Values from experiment

PbNb2O6 (ceramic, poled ceramic) | experimental | piezoelectric coefficient d33 85 pC/N
LiNa3(MoO4)2(H2O)6 (magnitude, sign undetermined) | experimental | piezoelectric coefficient d33 1.9 pC/N